Researchers measured SiO2 (amorphous, quartz glass, 289 to 1255 K) and found that its linear thermal expansion coefficient is 0.54 10⁻⁶/K.

When BeO (ceramic, dense ceramic, 298 to 772 K) is measured, the linear thermal expansion coefficient is 9 10⁻⁶/K.

Researchers measured Al2O3 (R-3c, α (corundum), 298 to 1473 K) and found that its linear thermal expansion coefficient is 9.5 10⁻⁶/K.

When YBa2Cu3O7 (oxygen content 7-δ, along c, 298 to 873 K) is measured, the linear thermal expansion coefficient is 25 10⁻⁶/K.

Researchers measured Cr2O3 (polycrystal, 293 K) and found that its linear thermal expansion coefficient is 8.8 10⁻⁶/K.

Researchers measured K0.835Na0.165AlSi3O8 (microcline, along a, 1273 K) and found that its linear thermal expansion coefficient is 17.85 10⁻⁶/K.

Researchers measured AgIn5S8 (spinel) and found that its linear thermal expansion coefficient is 8.8 10⁻⁶/K.

Researchers measured Al (Fm-3m, fcc, 73 to 293 K) and found that its linear thermal expansion coefficient is 18 10⁻⁶/K.

When KMg3(Si3Al)O10F2 (C2/m, fluor-phlogopite, mean above 400 °C, along a*) is measured, the linear thermal expansion coefficient is 6.7 10⁻⁶/K.

Researchers measured Pu (β, mean of three perpendicular directions, 366 to 463 K) and found that its linear thermal expansion coefficient is 42 10⁻⁶/K.

When FeO (293 to 773 K) is measured, the linear thermal expansion coefficient is 12.2 10⁻⁶/K.

When MoB2 (along a, 573 to 1173 K) is measured, the linear thermal expansion coefficient is 7 10⁻⁶/K.

When Cr (293 to 373 K) is measured, the linear thermal expansion coefficient is 6.8 10⁻⁶/K.

Researchers measured ZrSiO4 (zircon, 298 to 773 K) and found that its linear thermal expansion coefficient is 3.79 10⁻⁶/K.

When Co (Fm-3m, polycrystal, β (fcc), 1200 K) is measured, the linear thermal expansion coefficient is 17.6 10⁻⁶/K.

Researchers measured PbWO4 (I41/a, PbWO4-I, scheelite type, in the basal plane, 600 to 800 K) and found that its linear thermal expansion coefficient is 15 10⁻⁶/K.

Researchers measured ZrSiO4 (zircon, along a, 298 to 873 K) and found that its linear thermal expansion coefficient is 3.1 10⁻⁶/K.

Researchers measured TiB2 (P6/mmm, AlB2 type) and found that its linear thermal expansion coefficient is 8.1 10⁻⁶/K.

Researchers measured CaF2 (100 K) and found that its linear thermal expansion coefficient is 7.52 10⁻⁶/K.

When TiC (Fm-3m, ceramic, NaCl type, 293 to 1273 K) is measured, the linear thermal expansion coefficient is 7.74 10⁻⁶/K.

Researchers measured Be (I-70H grade, 243 to 343 K) and found that its linear thermal expansion coefficient is 11.3 10⁻⁶/K.

Researchers measured GaN (P63mc, wurtzite, in the basal plane) and found that its linear thermal expansion coefficient is 5.59 10⁻⁶/K.

When Al2O3 (ceramic, hexagonal-rhombohedral, 323 to 673 K) is measured, the linear thermal expansion coefficient is 7.5 10⁻⁶/K.

When Sb (polycrystal, recommended, averaged from single-crystal data, 293 K) is measured, the linear thermal expansion coefficient is 11 10⁻⁶/K.

Researchers measured CdI2 (313 K) and found that its linear thermal expansion coefficient is 29.16 10⁻⁶/K.

Researchers measured Ag2Se (α, 298 K) and found that its linear thermal expansion coefficient is 35.4 10⁻⁶/K.

When C (diamond, 298 K) is measured, the linear thermal expansion coefficient is 1 10⁻⁶/K.

Researchers measured ZrC (ceramic, hot-pressed, 97.8% dense) and found that its linear thermal expansion coefficient is 6.74 10⁻⁶/K.

Researchers measured CaCO3 (R-3c, calcite, along c, 273 to 353 K) and found that its linear thermal expansion coefficient is 26.3 10⁻⁶/K.

Researchers measured ZnO (approximate value, along c, 673 to 1473 K) and found that its linear thermal expansion coefficient is 4.6 10⁻⁶/K.

Researchers measured Mg (500 K) and found that its linear thermal expansion coefficient is 28.9 10⁻⁶/K.

Researchers measured W (bcc, 293 K) and found that its linear thermal expansion coefficient is 4.44 10⁻⁶/K.